Laboratory data

## Ag (conductivity, low frequency, 298 K)
Measured results
resistivity: 1.63 μΩ cm

## Fe0.5Co0.5 (bcc, nominal 50% Co, annealed at 800 C)
Measured results
resistivity: 7 μΩ cm

## Fe (defect contribution subtracted, 298 K)
Measured results
resistivity: 9.8 μΩ cm

## W (bcc, pyrolytic deposit)
Measured results
resistivity: 5.48 μΩ cm

## K (333 K)
Measured results
resistivity: 8.79 μΩ cm

## Cu (293 K)
Measured results
resistivity: 1.7 μΩ cm

## Co (bulk)
Measured results
resistivity: 6.2 μΩ cm

## Al (dc conductivity, 298 K)
Measured results
resistivity: 2.74 μΩ cm

## TiC (298 K)
Measured results
resistivity: 60 μΩ cm